Reported measurements

composition & method & elastic constant C66 [GPa] \\
\hline
SiO2 (P42/mnm, stishovite) & experiment & 310 \\